compound, source, density [g/cm³]
"TiO2 (I41/amd, anatase, specific gravity of gem mineral)", measured, 3.9
Yb3S4, measured, 6.7
"Sr6Ga5N (trigonal, calculated from X-ray cell)", measured, 4.4
"BeO (ceramic, wurtzite, 298 K)", measured, 3
Ba2SiS4 (orthorhombic), measured, 3.9
Be(NO3)2(H2O)4 (I-42d), measured, 1.6
NbOCl3, measured, 3
"Mg3Si4O10(OH)2 (talc, average for the mineral)", measured, 2.8
"Na0.44Ca0.56Al1.56Si2.44O8 (plagioclase, twinned natural crystal, treated as monoclinic)", measured, 2.7
"ThB6 (cubic, theoretical (X-ray) density)", measured, 7.1
"Fe3O4 (magnetite, specific gravity of mineral)", measured, 5
LaSi2, measured, 5.1